Researchers measured Mn2O3 (Sc2O3 type, 298 K) and found that its standard entropy is 26 cal/(mol K).
When CaTiSiO5 (298 K) is measured, the standard entropy is 31 cal/(mol K).
When Cu (third-law, heat capacities fitted to a universal curve, 298 K) is measured, the standard entropy is 8 cal/(mol K).
When SnCl2 (298 K) is measured, the standard entropy is 31 cal/(mol K).
When Ba(ClO4)2(H2O)3 (298 K) is measured, the standard entropy is 94 cal/(mol K).
When NH4HF2 (solid, 298 K) is measured, the standard entropy is 28 cal/(mol K).
Researchers measured Se (grey, 298 K) and found that its standard entropy is 10 cal/(mol K).
When KBr (298.15 K) is measured, the standard entropy is 23 cal/(mol K).
When PbTiO3 (distorted CaTiO3 type, 298 K) is measured, the standard entropy is 27 cal/(mol K).
Researchers measured VC0.88 (corrected for free carbon, 298.15 K) and found that its standard entropy is 6.6 cal/(mol K).
When U3O8 (α, orthorhombic) is measured, the standard entropy is 66 cal/(mol K).
Researchers measured CdI2 (298 K) and found that its standard entropy is 38 cal/(mol K).
When Sn (I41/amd, β (white tin)) is measured, the standard entropy is 12 cal/(mol K).
When LiCl(H2O) (298 K) is measured, the standard entropy is 25 cal/(mol K).
Researchers measured TlBr (298 K) and found that its standard entropy is 30 cal/(mol K).
When CoTiO3 (298 K) is measured, the standard entropy is 23 cal/(mol K).
Researchers measured SiO2 (coesite, monoclinic, 298 K) and found that its standard entropy is 9.7 cal/(mol K).
When Fe3C (298 K) is measured, the standard entropy is 26 cal/(mol K).
When Ag (298 K) is measured, the standard entropy is 10 cal/(mol K).
When U3Ge5 (298 K) is measured, the standard entropy is 84 cal/(mol K).
Researchers measured Pu (α, 298 K) and found that its standard entropy is 12 cal/(mol K).
When Fe (α, 298 K) is measured, the standard entropy is 6.5 cal/(mol K).
Researchers measured Pb2CO4 (298 K) and found that its standard entropy is 49 cal/(mol K).
When FeCl3 (298 K) is measured, the standard entropy is 32 cal/(mol K).
When MgF2 (298.15 K) is measured, the standard entropy is 14 cal/(mol K).
When Fe3Si (α, 298 K) is measured, the standard entropy is 25 cal/(mol K).
Researchers measured Th3Si5 (298 K) and found that its standard entropy is 51 cal/(mol K).
When CaTiO3 (perovskite, orthorhombic, 298 K) is measured, the standard entropy is 22 cal/(mol K).
Researchers measured ZrO2 (nonstoichiometric compound, 298 K) and found that its standard entropy is 12 cal/(mol K).
Researchers measured MnCO3 (precipitated, 298 K) and found that its standard entropy is 27 cal/(mol K).
Researchers measured Pb (Fm-3m, fcc, 298 K) and found that its standard entropy is 16 cal/(mol K).
Researchers measured CuFe2O4 (298 K) and found that its standard entropy is 35 cal/(mol K).